K (recommended thermodynamic lambda) by measurement -> electron–phonon coupling constant 0.13
Ir (from Tc and Debye temperature, mu* = 0.13, McMillan) by measurement -> electron–phonon coupling constant 0.34
Nb0.6Mo0.4 (bcc, from measured Tc with mu* = 0.13, McMillan) by measurement -> electron–phonon coupling constant 0.41
Al (McMillan) by measurement -> electron–phonon coupling constant 0.38
Cd (P63/mmc, hcp) by measurement -> electron–phonon coupling constant 0.38
Nb0.55Rh0.45 (amorphous) by measurement -> electron–phonon coupling constant 0.66
V3Si (Pm-3n, A15) by measurement -> electron–phonon coupling constant 0.96
NbN by measurement -> electron–phonon coupling constant 1.06